Values from experiment

formula	refractive index (measured)
SiO2 (amorphous, film, at 632.8 nm, photo-CVD at 100 C from silane and NO2, as deposited on HgCdTe, 298 K)	1.46
K0.7Na1.1Ca1.6Mg0.2(AlO2)5(SiO2)19(H2O)12.7 (at 589 nm, dachiardite, middle principal value)	1.496
S (at 687 nm, orthorhombic (rhombic), middle principal value)	2.021
InAs (at 700 nm)	3.92
Mn5Si5O15 (P-1, at 589 nm, vittingeite, greatest principal value)	1.745
K2UO2(SO4)2(H2O)2 (at 589 nm, middle principal value)	1.527
SiO2 (at 589 nm, cristobalite, tetragonal, mean refractive index)	1.48
Ag3AsS3 (at 1064 nm, proustite, in the basal plane)	2.82
H2O (hexagonal, along c)	1.313
Ca3Fe2(SiO4)3 (Ia-3d, at 589 nm, andradite (garnet))	1.895
GaSb (long-wavelength electronic limit)	3.8
CaMgAl(PO4)2(OH)(H2O)4 (Pbca, at 589 nm, overite, greatest principal value)	1.58
Ag3AsS3 (R3c, at 671 nm, proustite, along c)	2.711
TiO2 (I41/amd, at 550 nm, anatase, mean index)	2.55
ThO2 (film, at 2000 nm, coating material, approximate wavelength (near infrared))	1.75
BN (at 589 nm, cation coordination 3, mean if anisotropic)	1.952
Ge2Sb2Te5 (film, at 405 nm, crystalline, 298 K)	1.6
Ge (infrared transparent region)	4.001
(NH4)2Fe(SO4)2(H2O)6 (P21/c, at 589 nm, mohrite, least principal value)	1.487
CsI (at 750 nm, cubic)	1.7694
Ca5(PO4)3F (P63/m, apatite, along c)	1.631
CaAl2Si3O10(H2O)3 (at 589 nm, scolecite, least principal value)	1.512
LiB3O5 (at 632.8 nm, middle principal value)	1.6014
CaMg0.9Ti0.1Al0.2Si1.8O6 (at 589 nm, diopside, 11 wt% CaTiAl2O6 in diopside, middle principal value)	1.697
NaAlSi2O6 (polycrystal, at 589 nm, jadeite, natural jade, least principal value)	1.654
TlBr0.457I0.543 (at 1440 nm, 298 K)	2.4103
InAs (at 620 nm)	4.1
CdTe (F-43m, at 2870 nm, zincblende)	2.696
K2PtCl4 (P4/mmm, at 589 nm, along c)	1.553
Mn3Al2(SiO4)3 (at 589 nm, spessartite garnet, natural gem material)	1.8
HfSi2	3.249
AgGaSe2 (at 10600 nm, along c, 293 K)	2.56